Values from experiment

composition, source, hole mass [m_e]
"PbTe (second (heavy-hole) valence band, p-type, from transport analysis, heavy holes)", experimental, 1.5
"SnS (Pnma, rhombic, transverse)", experimental, 0.2
ZnSnAs2 (preliminary), experimental, 0.5
GaP (light holes), experimental, 0.17
Ge, experimental, 0.35
"InSb (cyclotron mass, p-type, along [110], 10 to 65 K)", experimental, 0.42
"GaAs (split-off, averaged curvature mass, 300 K)", experimental, 0.155
"AlSb (heavy holes, 300 K)", experimental, 0.5
"GaN (hexagonal (C6v), A band, heavy holes)", experimental, 1.3
"GaN (P63mc, wurtzite, density-of-states, 77 K)", experimental, 0.6
"InP (F-43m, zincblende, B parallel to [111], heavy holes, 110 K)", experimental, 0.6
"P (black phosphorus, photon energy 10.4 meV, along a)", experimental, 0.625
"PbTe (density-of-states, at Fermi level, p-type, approximate, 25 K)", experimental, 0.19
"GaN (P63mc, wurtzite, heavy holes, 300 K)", experimental, 0.5
"SnSe (Pnma, orthorhombic, density-of-states)", experimental, 0.15
"PbSe (band curvature mass of one valley, transverse, 298 K)", experimental, 0.047
GaSb (along [110]), experimental, 0.38
"Si (density-of-states, 200 K)", experimental, 1.03
"PbTe (Fm-3m, rock-salt, band edge, L point, transverse)", experimental, 0.022
GaSb (density-of-states), experimental, 0.39
"PbS (fcc, transverse)", experimental, 0.075
"PbTe (band curvature mass, single valley, longitudinal, 298 K)", experimental, 0.27
Cu2O (yellow exciton series valence band), experimental, 0.7
Bi2Te3 (approximate), experimental, 0.51